What is the forbidden gap of LaPt₂Si₂? It has none, as it is a metal. The forbidden gap of Pt₃Th₇ is 0 eV, as it is metallic.